Reported measurements

Ti4O7 (metallic state, Hall, 290 K) was studied experimentally, and its electron mobility equals 1 cm²/(V s).

GaAs (film, 1.1e+16 carriers per cm³, n-type MOVPE epilayer, 77 K) was studied experimentally, and its electron mobility equals 15400 cm²/(V s).

InP (undoped, low field) was studied experimentally, and its electron mobility equals 5400 cm²/(V s).

As measured, HgSe (F-43m, zincblende, n-type, highest value observed, Hall, 300 K) is found to have an electron mobility of 18500 cm²/(V s).